Laboratory data

composition	diffusion prefactor D0 (experimental) [cm²/s]
Ge (Fd-3m, diamond cubic, lattice self-diffusion, for Ge)	7.8
Ta (for H, 250 to 373 K)	0.00042
U (Im-3m, γ, bcc, for U, 1080 to 1342 K)	0.0012
Ti0.8V0.2 (polycrystal, for U, 1173 to 1673 K)	0.0096